Laboratory data

compound	bulk modulus (measured) [GPa]
Fe (P63/mmc, ϵ (hcp), high-pressure phase, extrapolated to zero pressure, centroid of several studies, 300 K)	172
Fe2SiO4 (fayalite)	119
TbB6 (from elastic constants, 200 K)	205
S (orthorhombic, adiabatic, 298 K)	7.2
BP (diamond-like)	174
Fe3O4 (Fd-3m, magnetite, spinel, isothermal, K' fixed at 4, 298 K)	187
TiO2 (P42/mnm, rutile, Reuss value from single-crystal elastic constants, 298 K)	210.6
TiO2 (P42/mnm, rutile, isothermal, pressure derivative assumed 4)	203
CaO (Fm-3m, rock salt, adiabatic, from single-crystal elastic constants, 298 K)	112.5
Pb0.939Tl0.061 (from single-crystal elastic constants, 296 K)	43.9
Na (195 K)	6.8
Y (hexagonal, Reuss value from single-crystal elastic constants, 75 K)	41.6
CaF2 (Fm-3m, fluorite, mean cation polyhedral modulus, equals crystal's by symmetry)	86
KBr (Fm-3m, rock salt, adiabatic, from single-crystal constants, 300 K)	15.04
Ag	102
Au	170.85